Experimental results

Experiment gives CaBe(AsO4)(OH) (P21/c, bergslagite) a density of 3.4 g/cm³. Experiments find that YbB4 (tetragonal, theoretical (X-ray) density) has a density of 7.24 g/cm³. Experiment gives Be22W (298 K) a density of 3.23 g/cm³. Experiments find that (NH4)InAs2O7 (triclinic, calculated from X-ray cell) has a density of 3.81 g/cm³. Experiment gives GdSi a density of 6.976 g/cm³. Experiments find that Ba(Ce0.5Nb0.5)O3 (perovskite-type) has a density of 6.333 g/cm³. Experiment gives ThS1.76 (P63/m, Th7S12 type, sulfur-rich limit of Th7S12 phase) a density of 7.65 g/cm³. Experiments find that Tl5Sb5As8S22 (P21/c, rebulite, measured specific gravity) has a density of 4.81 g/cm³.